| compound | Curie temperature [K], measured |
|---|---|
| Ni48.8Mn29.7Ga21.5 | 368 |
| (Y3Fe5O12)0.3(Ca3Fe2Si3O12)0.7 (ferrimagnetic garnet, listed as Néel temperature) | 233 |
| CuV1.75Cr0.25S4 | 8 |
| Lu3Fe5O12 (garnet, approximate literature value) | 550 |